Values from experiment

[experimental] Ba8Si46 (type-I clathrate, 300 K): linear thermal expansion coefficient = 12 10⁻⁶/K
[experimental] MgO (ceramic, periclase, mean, sintered, fairly high purity, 273 to 1173 K): linear thermal expansion coefficient = 14 10⁻⁶/K
[experimental] Pd (polycrystal, 289 to 1273 K): linear thermal expansion coefficient = 14 10⁻⁶/K
[experimental] BaYCo1.6Cu0.4O6 (double perovskite, oxygen-deficient (O6-delta), wide-range average, may include chemical expansion, 303 to 1123 K): linear thermal expansion coefficient = 16 10⁻⁶/K